{"formula": "Y0.9Ca0.1Ba2Cu3O6.96 (polycrystal)", "source": "lab-measured", "superconducting temperature [K]": 80}
{"formula": "Ga (film, β, approximate)", "source": "lab-measured", "superconducting temperature [K]": 6.4}
{"formula": "Nd1.85Ce0.15CuO3.93 (tetragonal)", "source": "lab-measured", "superconducting temperature [K]": 24}
{"formula": "La0.99Ce0.01", "source": "lab-measured", "superconducting temperature [K]": 4.5}
{"formula": "La1.93Sr0.07CuO4 (ceramic, midpoint)", "source": "lab-measured", "superconducting temperature [K]": 14}
{"formula": "Y0.9W0.1C1.45 (A2C3 structure, cubic)", "source": "lab-measured", "superconducting temperature [K]": 14.5}
{"formula": "FeTe0.61Se0.39 (approximate value)", "source": "lab-measured", "superconducting temperature [K]": 14}
{"formula": "Bi2Sr2CaCu2O8 (oxygen-doped)", "source": "lab-measured", "superconducting temperature [K]": 96}
{"formula": "SnMo6S8 (approximate value)", "source": "lab-measured", "superconducting temperature [K]": 12}
{"formula": "NbN (film, 250 nm film on silicon)", "source": "lab-measured", "superconducting temperature [K]": 13.3}
{"formula": "Tl2Ba2Ca3Cu4O12 (Tl-2234)", "source": "lab-measured", "superconducting temperature [K]": 115}
{"formula": "Tl2CaBa2Cu2O8 (film, 2122, approximate, 2122 phase in multiphase films)", "source": "lab-measured", "superconducting temperature [K]": 108}
{"formula": "Sn", "source": "lab-measured", "superconducting temperature [K]": 3.72}
{"formula": "B2LuRu (B2LuRu type (oP16))", "source": "lab-measured", "superconducting temperature [K]": 9.86}
{"formula": "Nb0.821Ge0.179 (Pm-3n, film, A15, epitaxial on Nb3Ir, 17.9 at% Ge)", "source": "lab-measured", "superconducting temperature [K]": 10.5}
{"formula": "ErRh4B4 (zero-disorder value)", "source": "lab-measured", "superconducting temperature [K]": 9.4}
{"formula": "Re0.65Ta0.35 (I-43m, A12)", "source": "lab-measured", "superconducting temperature [K]": 1.58}
{"formula": "Rh1.4As (hexagonal)", "source": "lab-measured", "superconducting temperature [K]": 0.56}
{"formula": "SrTiO3 (1e+20 carriers per cm³)", "source": "lab-measured", "superconducting temperature [K]": 0.47}
{"formula": "LuRh1.2Sn4.0 (Pr3Rh4Sn13 type, cP40)", "source": "lab-measured", "superconducting temperature [K]": 4}
{"formula": "ZrNi2Ga (Fm-3m, Heusler)", "source": "lab-measured", "superconducting temperature [K]": 2.87}
{"formula": "YBa2Cu3O7 (oxygen-deficient O7-x)", "source": "lab-measured", "superconducting temperature [K]": 90.1}
{"formula": "Mo2N (half of normal resistance lost)", "source": "lab-measured", "superconducting temperature [K]": 5}
{"formula": "Dy2O2Bi (I4/mmm, polycrystal, ThCr2Si2 type, excess O incorporated using CaO, impure sample; pristine not superconducting)", "source": "lab-measured", "superconducting temperature [K]": 2.1}
{"formula": "NbC0.81 (Fm-3m, B1, disordered)", "source": "lab-measured", "superconducting temperature [K]": 1.5}
{"formula": "Bi2Sr2CaCu2O8.284 (ceramic, tetragonal, onset, sintered in air)", "source": "lab-measured", "superconducting temperature [K]": 76}
{"formula": "Ti0.658Ta0.342 (polycrystal, β, homogenized and cold-worked)", "source": "lab-measured", "superconducting temperature [K]": 7.6}
{"formula": "TmRh4B4 (Ccce, orthorhombic LuRh4B4 type)", "source": "lab-measured", "superconducting temperature [K]": 5.4}
{"formula": "Bi2La0.25Pr0.25Ca2.5Cu2O8 (ceramic, 2212, zero-resistance endpoint, sintered in O2, oxygen content not determined)", "source": "lab-measured", "superconducting temperature [K]": 45}
{"formula": "Nb0.747Zr0.253 (alloy given as 25 wt% Zr)", "source": "lab-measured", "superconducting temperature [K]": 11}
{"formula": "HfNbReTiZr (Im-3m, bcc)", "source": "lab-measured", "superconducting temperature [K]": 5.3}
{"formula": "CeCu2Si2 (I4/mmm, polycrystal, ThCr2Si2 type, annealed sample, <200 ppm Fe)", "source": "lab-measured", "superconducting temperature [K]": 0.27}